Q: What Poisson's ratio has been measured for Al2O3 (ceramic, 99.9% purity)?
A: 0.23.

Q: What Poisson's ratio has been measured for GaAs (along [100])?
A: 0.31.